SiO2 by measurement -> Abbe number 67.7
SiO2 (amorphous, fused quartz) by measurement -> Abbe number 67.62
NaCl (Fm-3m, rocksalt, natural crystal) by measurement -> Abbe number 42.8
CaF2 by measurement -> Abbe number 95.1
CaF2 (e-line Abbe number) by measurement -> Abbe number 94.6
SiO2 (amorphous, silica glass) by measurement -> Abbe number 68
NaF (293 K) by measurement -> Abbe number 85.2
TiO2 (P42/mnm, rutile) by measurement -> Abbe number 9.9